Experimental results

Measurements on Fe1.71Co0.29P (hexagonal, metastable phase, Fe:Co 85:15 by weight) yield a density of 6.9 g/cm³.
By experiment, one obtains for CaMgSi2O6 (diopside, specific gravity, natural gem mineral) a density of 3.3 g/cm³.
Measurements on Sm2O3 (monoclinic) yield a density of 7.7 g/cm³.
By experiment, one obtains for Co2TiSn (Fm-3m, AlCu2Mn type, X-ray density) a density of 8.5 g/cm³.
Measurements on BaCl2(H2O)2 (297 K) yield a density of 3.1 g/cm³.
Measurements on Ni0.799Fe0.170Mo0.031 (79 wt% Ni, 5 wt% Mo supermalloy) yield a density of 8.8 g/cm³.
Measurements on Li2SnS3 (monoclinic) yield a density of 3.5 g/cm³.
By experiment, one obtains for Be2SiO4 (rhombohedral) a density of 3 g/cm³.
By experiment, one obtains for Mn3O4 (I41/amd, hausmannite) a density of 4.9 g/cm³.
By experiment, one obtains for BiOF (P4/nmm, E0_1 type) a density of 9.1 g/cm³.
By experiment, one obtains for HfSi2 (Cmcm, C49) a density of 8 g/cm³.
Measurements on U3O8 (γ) yield a density of 9.2 g/cm³.
Measurements on K2S2O5 (monoclinic) yield a density of 2.3 g/cm³.
By experiment, one obtains for Pu (δ', tetragonal, 738 K) a density of 16 g/cm³.
Measurements on (N2H4)2H2GeF6 (monoclinic, 298 K) yield a density of 2.4 g/cm³.
Measurements on Ca3(PO4)2 (R3c, β-TCP, theoretical density from cell) yield a density of 3.1 g/cm³.
By experiment, one obtains for CsLaGeS4 (orthorhombic, X-ray density, 100 K) a density of 3.9 g/cm³.
By experiment, one obtains for Sn (β, tetragonal, 293 K) a density of 7.3 g/cm³.
By experiment, one obtains for Al2SiO5 (andalusite, natural gem, from specific gravity) a density of 3.2 g/cm³.
Measurements on P (A17, 293 K) yield a density of 2.7 g/cm³.
Measurements on CsI (given as specific gravity) yield a density of 4.5 g/cm³.
By experiment, one obtains for CuGaS2 (I-42d, gallite) a density of 4.2 g/cm³.
By experiment, one obtains for Pu (I4/mmm, δ', face-centred tetragonal, 738 K) a density of 16 g/cm³.
By experiment, one obtains for Ca2Al2Si3O10(OH)2 (prehnite) a density of 2.9 g/cm³.